Measured properties

By experiment, one obtains for Fe2O3 (R-3c, α, for Fe, 4.2 K) an ordered moment of 4.9 μB.
By experiment, one obtains for Cr (bcc, approximate, for Cr) an ordered moment of 0.45 μB.
By experiment, one obtains for Y3Fe5O12 (garnet, for O, 298 K) an ordered moment of 0.032 μB.
Measurements on CoO (rock-salt, for Co) yield an ordered moment of 3.6 μB.
By experiment, one obtains for CrF3 (rhombohedral VF3 type, for Cr) an ordered moment of 3 μB.
Measurements on Fe0.5Co0.5 (approximate value, independent of composition, for Co) yield an ordered moment of 1.7 μB.
By experiment, one obtains for CeRhSi3 (I4mm, BaNiSn3 type, staggered moment of incommensurate longitudinal spin-density wave, for Ce) an ordered moment of 0.13 μB.
By experiment, one obtains for NiS (hexagonal, for Ni) an ordered moment of 1.7 μB.